Laboratory data

[experimental] TmFe11Ti (I4/mmm, ThMn12 type): unit cell = a = 8.46 Å, c = 4.77 Å
[experimental] Ag3Sb (dyscrasite): unit cell = a = 4.82 Å, b = 5.225 Å, c = 2.99 Å
[experimental] CdTe (F-43m, sphalerite, 298 K): unit cell = a = 6.477 Å
[experimental] Cu2Pb2(SeO4)(SeO3)(OH)4 (schmiederite): unit cell = c = 9.396 Å
[experimental] GdPb2BiS5 (orthorhombic): unit cell = a = 19.1 Å, b = 23.87 Å, c = 4.07 Å
[experimental] Fe (Im-3m, bcc, zero-solute term of lattice expansion relation, 298 K): unit cell = a = 2.866 Å
[experimental] CdPdF4 (Pa-3, CaF2 variant): unit cell = a = 5.403 Å
[experimental] Ho2HfS5 (orthorhombic): unit cell = a = 11.415 Å, b = 7.204 Å
[experimental] CoPt (P4/mmm, L1_0, face-centred tetragonal cell, Z = 2): unit cell = a = 3.77 Å, c = 3.7 Å
[experimental] Na6Ca2(Al6Si6O24)(SO4)2 (haüyne, 153 K): unit cell = a = 9.11 Å
[experimental] HoBi (Fm-3m, NaCl type): unit cell = a = 6.228 Å
[experimental] Ni3Nb (δ, orthorhombic): unit cell = a = 5.11 Å, b = 4.25 Å
[experimental] CoGe2 (orthorhombic (pseudo-tetragonal)): unit cell = a = 5.67 Å, b = 5.67 Å, c = 10.796 Å
[experimental] Li2Rb(PO3)3: unit cell = a = 12.177 Å, b = 12.964 Å, c = 10.616 Å
[experimental] LiGaO2 (β (high-pressure form, monoclinic)): unit cell = a = 8.11 Å, b = 8.065 Å, c = 6.422 Å
[experimental] NiS (P63/mmc, β, B8): unit cell = a = 3.42 Å, c = 5.3 Å
[experimental] RbC60 (Fm-3m, rock salt): unit cell = a = 14.08 Å
[experimental] La2TiZnO6 (double perovskite): unit cell = a = 7.876 Å
[experimental] Zn(H2O)6ZrF6 (S6_1): unit cell = a = 9.79 Å, c = 10.13 Å
[experimental] Rb (4.2 K): unit cell = a = 5.56 Å
[experimental] FeAsS (arsenopyrite, B21/d setting): unit cell = a = 9.51 Å, b = 5.65 Å, c = 6.42 Å
[experimental] Fe2(CO3)(OH)2 (chukanovite): unit cell = a = 12.396 Å, b = 9.407 Å, c = 3.215 Å
[experimental] GdSi1.4 (α-GdSi2 type, Si-deficient, nominally GdSi2): unit cell = a = 4.09 Å, b = 4.01 Å, c = 13.44 Å
[experimental] ZnAl2S4: unit cell = a = 3.76 Å, c = 6.13 Å